{"formula": "Zn (hexagonal, 298 K)", "source": "measured", "volume thermal expansion coefficient [10⁻⁶/K]": 90}